Values from experiment

Task: give the experimental result for Cr3C2 (295 to 1273 K).
Answer: linear thermal expansion coefficient 9.9 10⁻⁶/K

Task: give the experimental result for U (α, orthorhombic, along a, 298 to 898 K).
Answer: linear thermal expansion coefficient 36 10⁻⁶/K

Task: give the experimental result for Al2O3 (sapphire, 293 to 573 K).
Answer: linear thermal expansion coefficient 6.2 10⁻⁶/K

Task: give the experimental result for SiO2 (amorphous, fused silica, 298 K).
Answer: linear thermal expansion coefficient 0.6 10⁻⁶/K

Q: What linear thermal expansion coefficient has been measured for MoB2?
A: 7.7 10⁻⁶/K.

Task: give the experimental result for SrSO4 (celestine, along b, 298 K).
Answer: linear thermal expansion coefficient 19 10⁻⁶/K

Task: give the experimental result for LiAlSiO4 (β-eucryptite, along a, 298 to 873 K).
Answer: linear thermal expansion coefficient 6.1 10⁻⁶/K

Q: What linear thermal expansion coefficient has been measured for SiO2 (amorphous, fused silica, 1000 K)?
A: 0.37 10⁻⁶/K.

Task: give the experimental result for NaCl (85 K).
Answer: linear thermal expansion coefficient 22 10⁻⁶/K

Task: give the experimental result for CaO (Fm-3m, NaCl type, mean coefficient on heating, labelled alpha-1000).
Answer: linear thermal expansion coefficient 13 10⁻⁶/K

Task: give the experimental result for Am (dhcp, along a).
Answer: linear thermal expansion coefficient 7.5 10⁻⁶/K

Task: give the experimental result for Al6Si2O13 (mullite, approximate mean).
Answer: linear thermal expansion coefficient 5.4 10⁻⁶/K

Q: What linear thermal expansion coefficient has been measured for AlN (ceramic, approximate)?
A: 4.4 10⁻⁶/K.

Task: give the experimental result for UN (318 to 1273 K).
Answer: linear thermal expansion coefficient 8.6 10⁻⁶/K

Task: give the experimental result for CaS (273 to 1123 K).
Answer: linear thermal expansion coefficient 15 10⁻⁶/K

Q: What linear thermal expansion coefficient has been measured for AlN (hexagonal)?
A: 5 10⁻⁶/K.